{"formula": "ThO2 (Fm-3m, fluorite)", "source": "measured", "linear thermal expansion coefficient [10⁻⁶/K]": 9.32}
{"formula": "BeAl2O4 (alexandrite, Cr-doped, along a)", "source": "measured", "linear thermal expansion coefficient [10⁻⁶/K]": 6}